Measured properties

As measured, Fe2O3 (R-3c, at 470 nm, hematite, in the basal plane) is found to have a reflectance of 31.5 %.
As measured, Ge (at 1476 nm, etched surface, near-normal incidence, 300 K) is found to have a reflectance of 37.4 %.
Sb2S3 (at 700 nm, stibnite, minimum) was studied experimentally, and its reflectance equals 31 %.
As measured, Au (film, at 450 nm, fresh thick layer) is found to have a reflectance of 38.7 %.
Fe (at 253.7 nm, electrolytic iron, cold rolled and thermally etched, in vacuum, 1172 K) was studied experimentally, and its reflectance equals 43.9 %.
As measured, FeSe2 (Pnnm, at 580 nm, ferroselite, R2, higher of two polarisations) is found to have a reflectance of 53.8 %.
PbSe (Fm-3m, at 546 nm, clausthalite) was studied experimentally, and its reflectance equals 53.6 %.
Si (at 100000 nm, polished surface, 298 K) was studied experimentally, and its reflectance equals 30 %.
As measured, Pt (at 700 nm, polished surface, 293 K) is found to have a reflectance of 69 %.
Cu5FeS4 (at 540 nm, bornite) was studied experimentally, and its reflectance equals 21 %.
As measured, Cu31S16 (P21/c, at 400 nm, djurleite, R2, higher of two polarisation values) is found to have a reflectance of 35.8 %.
As measured, Mo (at 1380 nm) is found to have a reflectance of 85.9 %.
As measured, Si (at 500 nm, typical value, 298 K) is found to have a reflectance of 36 %.
As measured, Cu (at 600 nm) is found to have a reflectance of 95.6 %.
As measured, SbAs (R-3m, at 400 nm, stibarsen, R1 of bireflectance pair, polished section) is found to have a reflectance of 64.8 %.
As measured, Cu2O (at 590 nm, mean reflectance) is found to have a reflectance of 22.5 %.